Laboratory data

In the laboratory, CdSe (P63mc, wurtzite, in the basal plane) shows an electronic permittivity of 6.1.
According to lab measurements, CuBr (F-43m, sphalerite) has an electronic permittivity of 4.4.
According to lab measurements, ZnO (hexagonal, along c) has an electronic permittivity of 3.78.
In the laboratory, SiO2 (quartz, at optical frequencies, along c) shows an electronic permittivity of 2.41.
According to lab measurements, GaSb (300 K) has an electronic permittivity of 14.44.
According to lab measurements, Na0.99Ca0.01Al1.01Si2.99O8 (albite, at optical frequencies) has an electronic permittivity of 2.34.
In the laboratory, HgTe (F-43m, zincblende) shows an electronic permittivity of 14.
According to lab measurements, Si (298 K) has an electronic permittivity of 11.8.
According to lab measurements, NaI (square of refractive index) has an electronic permittivity of 2.93.
According to lab measurements, Na0.97Ca0.03Al1.03Si2.97O8 (plagioclase, at optical frequencies, natural sample) has an electronic permittivity of 2.33.
In the laboratory, Ba0.5Sr0.5TiO3 (film, square of refractive index, film deposited at 50% OMR, 298 K) shows an electronic permittivity of 5.48.
According to lab measurements, InP (cubic) has an electronic permittivity of 9.61.
In the laboratory, CaO (Fm-3m, rock salt) shows an electronic permittivity of 3.4.
In the laboratory, C70 (film, fullerite, optical n squared extrapolated to zero frequency) shows an electronic permittivity of 3.94.
According to lab measurements, ZrSiO4 (zircon, along c) has an electronic permittivity of 3.8.
In the laboratory, CdS (optical frequency) shows an electronic permittivity of 5.2.